Reported measurements

Al2O3 (R-3c, sapphire) | measured | elastic constant C11 497.3 GPa
Au (Fm-3m, fcc, 298 K) | measured | elastic constant C11 190 GPa
Ni (Fm-3m, fcc) | measured | elastic constant C11 247 GPa
K (Im-3m, A2, adiabatic, 298 K) | measured | elastic constant C11 3.7 GPa
RbAl(SeO4)2(H2O)12 (alum) | measured | elastic constant C11 24.26 GPa
KCl0.613Br0.387 (298 K) | measured | elastic constant C11 37.62 GPa
Fe (298 K) | measured | elastic constant C11 228.1 GPa
Cd (298 K) | measured | elastic constant C11 115.8 GPa
TiO2 (tetragonal) | measured | elastic constant C11 266 GPa
GaSb (F-43m, zincblende, 300 K) | measured | elastic constant C11 88.3 GPa
Si (Fd-3m, cubic diamond, 298 K) | measured | elastic constant C11 166 GPa
Ho (P63/mmc, hcp) | measured | elastic constant C11 76.5 GPa